Reported measurements

In the laboratory, Fe0.81Ge0.19 (ordered bcc α, heating at 10 K/min) shows a Curie temperature of 614 °C. In the laboratory, MnAs (pyrrhotite type, on heating; reappears at 34 C on cooling) shows a Curie temperature of 45 °C. According to lab measurements, Mn5Ge3 has a Curie temperature of 37 °C. According to lab measurements, Ni has a Curie temperature of 357.6 °C.